Experimental results

Task: give the experimental result for Sm3Ni13B2 (P6/mmm, 298 K).
Answer: unit cell a = 4.99 Å

Q: What unit cell has been measured for BaBi2Nb2O9?
A: c = 25.6 Å.